Measurements on K2(UO2)2(Si2O5)3(H2O)4 (Pnna, weeksite) yield a density of 4.1 g/cm³.